Laboratory data

According to lab measurements, CeOCl (P4/nmm, PbFCl type) has a unit cell of a = 4.08 Å, c = 6.831 Å.
In the laboratory, La2CuO4 shows a unit cell of c = 13.2 Å.
In the laboratory, PdO (P42/mmc, tetragonal) shows a unit cell of a = 3.036 Å, c = 5.327 Å.
According to lab measurements, Si (Fd-3m, diamond) has a unit cell of a = 5.4 Å.
According to lab measurements, SrLaAlO4 (I4/mmm, Ruddlesden-Popper type) has a unit cell of a = 3.754 Å, c = 12.649 Å.
According to lab measurements, Nb3Rh2 (P42/mnm, σ) has a unit cell of a = 9.774 Å, c = 5.054 Å.
According to lab measurements, Mg2Al4Si5O18 (P6/mcc, polycrystal, hexagonal cordierite, crystallized from glass, 298 K) has a unit cell of a = 9.784 Å, c = 9.349 Å.
According to lab measurements, AgInTe2 (disordered NaCl, high-pressure phase, metastable at 1 bar, 300 K) has a unit cell of a = 6.02 Å.
According to lab measurements, TbCo12B6 (R-3m, SrNi12B6 type, 298 K) has a unit cell of a = 9.454 Å.
In the laboratory, Na2Ca(CO3)2 (P21ca setting, synthesized at 0.1 GPa) shows a unit cell of a = 10.071 Å, b = 8.722 Å, c = 12.246 Å.
In the laboratory, Ta2Sn2O7 (Fd-3m, sukulaite) shows a unit cell of a = 10.57 Å.
In the laboratory, Li0.0625V2O5 (subcell value; ordered supercell is 8 times this along c) shows a unit cell of c = 4.374 Å.
According to lab measurements, KInSi1.32Sn0.68Se6 has a unit cell of a = 10.197 Å, b = 9.699 Å, c = 12.499 Å.
In the laboratory, Pm2O3 (hexagonal A-type) shows a unit cell of a = 3.802 Å, c = 5.954 Å.
According to lab measurements, Ba12Bi24S48 (P63/m) has a unit cell of a = 25.27 Å, c = 4.18 Å.
According to lab measurements, Y3Al5O12 (Ia-3d, ceramic, garnet, Ce-doped, radiation-synthesised) has a unit cell of a = 12.012 Å.
In the laboratory, CoSbS (paracostibite) shows a unit cell of a = 5.842 Å, b = 5.951 Å, c = 11.666 Å.
According to lab measurements, K (Im-3m, bcc, 293 K) has a unit cell of a = 5.339 Å.
In the laboratory, Na2Sr3Zr(CO3)6(H2O)3 (weloganite) shows a unit cell of a = 8.988 Å, b = 8.988 Å, c = 6.73 Å.
According to lab measurements, BiFe0.95Zr0.05O3 (R3c, ceramic, R3c distorted perovskite, hexagonal axes, 298 K) has a unit cell of a = 5.583 Å, c = 13.873 Å.
According to lab measurements, Nd3Fe62B14 (Im-3m, 298 K) has a unit cell of a = 12.35 Å.
In the laboratory, Tm3Co11B4 (P6/mmm, Ce3Co11B4 type, 298 K) shows a unit cell of c = 9.853 Å.
According to lab measurements, OsAsSe (arsenopyrite type, 298 K) has a unit cell of c = 6.199 Å.
In the laboratory, K2ZrSi3O9 (P63/m, wadeite, natural mineral) shows a unit cell of a = 6.893 Å, c = 10.172 Å.
In the laboratory, YC2 (orthorhombic LuC2 type, high-pressure phase) shows a unit cell of a = 13.42 Å, b = 27.65 Å, c = 7.31 Å.
According to lab measurements, SrBi4Ti4O15 (orthorhombic) has a unit cell of a = 5.428 Å, b = 5.438 Å, c = 40.94 Å.
According to lab measurements, Ti0.9S (hR6, high-temperature) has a unit cell of a = 3.42 Å, c = 26.5 Å.
In the laboratory, YbSi2 (P6/mmm, AlB2 type, nominal composition, probably Si-deficient, along a) shows a unit cell of a = 3.77 Å.
According to lab measurements, CoAl (Pm-3m, CsCl type) has a unit cell of a = 2.862 Å.
According to lab measurements, NdMnO3 (orthorhombic) has a unit cell of c = 7.551 Å.
In the laboratory, Cr7C3 (P63mc, Ru7B3 type, hexagonal subcell, half the originally reported a) shows a unit cell of a = 6.95 Å.
According to lab measurements, Bi4Ti3O12 (orthorhombic Aurivillius, 298 K) has a unit cell of a = 5.45 Å, b = 5.41 Å, c = 32.8 Å.